Q: What unit cell has been measured for (NH4)InAs2O7 (triclinic)?
A: a = 7.858 Å, b = 8.649 Å, c = 10.515 Å.

Task: give the experimental result for SiC (P63mc, 4H).
Answer: unit cell a = 3.074 Å, c = 10.061 Å

Q: What unit cell has been measured for NiP4O11 (P21/n setting)?
A: a = 9.375 Å, b = 8.019 Å, c = 11.135 Å.

Task: give the experimental result for LaBa0.5Sr0.25Ca0.25Co2O5 (P4/mmm, powder, A-site ordered double perovskite, tetragonal, oxygen content 5+delta, 298 K).
Answer: unit cell a = 3.899 Å, c = 7.656 Å

Q: What unit cell has been measured for Mn0.87V0.13Al2O4 (Fd-3m, spinel)?
A: a = 8.296 Å.

Task: give the experimental result for Cr (film, 50 nm thick polycrystalline film, gold-capped).
Answer: unit cell a = 2.89 Å

Q: What unit cell has been measured for Np (Im-3m, γ, bcc)?
A: a = 3.52 Å.

Q: What unit cell has been measured for Ca2La3F(SiO4)3 (P63/m, apatite)?
A: a = 9.649 Å, c = 7.09 Å.

Task: give the experimental result for Nb3Au (Pm-3n, A15, arc-melted, annealed in vacuum 1 week at 1400 C).
Answer: unit cell a = 5.203 Å

Task: give the experimental result for HoBa2Cu3O7 (123, O7-delta).
Answer: unit cell a = 3.885 Å, b = 3.819 Å, c = 11.677 Å

Q: What unit cell has been measured for (NH4)3Zr(O2)F5 (Fm-3m, elpasolite)?
A: a = 9.44 Å.

Q: What unit cell has been measured for LuMnO3 (orthorhombic (high-pressure phase), high-pressure preparation)?
A: a = 5.205 Å, b = 5.79 Å, c = 7.31 Å.

Task: give the experimental result for SiO2 (coesite, B,Al-doped, about 40 ppmw B and 140 ppmw Al, 298 K).
Answer: unit cell a = 7.143 Å, b = 12.37 Å, c = 7.179 Å

Q: What unit cell has been measured for Pb2.2Mo15Se19 (P63/m, In3Mo15Se19 type, Pb content approximate)?
A: a = 9.62 Å, c = 19.61 Å.

Q: What unit cell has been measured for Cs2HoCl5 (powder, Cs2DyCl5 type)?
A: a = 15.202 Å, b = 9.516 Å, c = 7.454 Å.

Q: What unit cell has been measured for GaY3S6 (orthorhombic)?
A: a = 10.45 Å, b = 13.22 Å, c = 6.45 Å.